Experimental results

Ne (solid, from exciton series) by measurement -> spin-orbit splitting of the valence band 0.09 eV
Ge (Fd-3m, diamond, 300 K) by measurement -> spin-orbit splitting of the valence band 0.295 eV